Values from experiment

compound & method & static permittivity \\
\hline
K0.5Na0.5NbO3 (film, eps33, at 10 or 100 kHz) & experiment & 234.7 \\
LaSrGaO4 (tetragonal, along c) & experiment & 25 \\
YMnO3 (ceramic, approximate value, bulk) & experiment & 30 \\
SiC (wurtzite, six-layer hexagonal cell) & experiment & 9.66 \\
ZnS (impurity-activated phosphor, unexcited, approximate value) & experiment & 8 \\
BaLa4Ti4O15 (ceramic, microwave frequency) & experiment & 46 \\
CaSO4 & experiment & 5.6 \\
CaF2 (fluorite, 293 K) & experiment & 6.7 \\
InAs (300 K) & experiment & 14 \\
Ba0.6Sr0.4TiO3 (film, undoped, at 100 kHz, about 0.26 um thick, 298 K) & experiment & 450 \\
Ba(Zn0.3333Ta0.6667)O3 (ceramic, perovskite, microwave frequency) & experiment & 30 \\
GaN (P63mc, wurtzite, along c, 300 K) & experiment & 9.8 \\
Pb(Zn0.307Nb0.613Ti0.08)O3 (point group 3m, along [111]) & experiment & 1000 \\
Ta2O5 (film, anodic oxide layer on Ta) & experiment & 28 \\
MgO (cubic) & experiment & 9.8 \\
PbTiO3 (film, perovskite, RF magnetron sputtered, 1-4 um thick) & experiment & 97 \\